[measured] Cd3P2 (tetragonal): melting point = 1015 K
[measured] Ti (cubic): melting point = 1941 K
[measured] HSO3Cl: melting point = 193.15 K
[measured] InSb (F-43m, zincblende): melting point = 802 K
[measured] POCl3: melting point = 274.5 K
[measured] FeCl2: melting point = 945.15 K
[measured] HgIn2Se4 (I-4, defect chalcopyrite): melting point = 1100 K
[measured] SiO2: melting point = 1990 K
[measured] SrSi2 (P4332, SrSi2 type): melting point = 1393 K
[measured] AgI (α (AgI-I, B23)): melting point = 828 K
[measured] Nd (Im-3m, β, bcc): melting point = 1290.3 K
[measured] SiC (F-43m, β, sphalerite): melting point = 3070 K